CaZn2Si2O7(H2O) (at 589 nm, junitoite) by measurement -> refractive index 1.664
(NH4)5SO4(NO3)3 (at 589 nm, least principal value) by measurement -> refractive index 1.488
K2MoOS3(KCl) (at 660 nm, along c, 298 K) by measurement -> refractive index 1.944
Ta2O5 (film, at 550 nm, deposited on substrate at 250 C) by measurement -> refractive index 2.16
Mn(UO2)2(PO4)2(H2O)8 (P21/c, at 589 nm, lehnerite, middle principal value) by measurement -> refractive index 1.607
Ca(BO2)2(H2O)6 (at 589 nm, tetragonal, in the basal plane) by measurement -> refractive index 1.52
RbH2PO4 (at 633 nm, along c) by measurement -> refractive index 1.4773
CuCl2(H2O)2 (at 589 nm, middle principal value, 298 K) by measurement -> refractive index 1.683
Al (film, at 650 nm) by measurement -> refractive index 1.3
TiO2 (P42/mnm, at 632.8 nm, rutile, along c) by measurement -> refractive index 2.86
InAs (at photon energy equal to the band gap) by measurement -> refractive index 3.52
Zn2(AsO4)OH (at 589 nm, adamite, natural, rose, Mapimi, may contain Co, middle principal value) by measurement -> refractive index 1.735
Pr2(SO4)3(H2O)8 (at 589 nm, middle principal value) by measurement -> refractive index 1.5479
Fe2TiO5 (at 671 nm, pseudobrookite, lithium line, greatest principal value) by measurement -> refractive index 2.42
Fe3Al2Si3O12 (at 589 nm, almandite garnet) by measurement -> refractive index 1.83
GaAs (at 900 nm, cubic, point group -43m) by measurement -> refractive index 3.6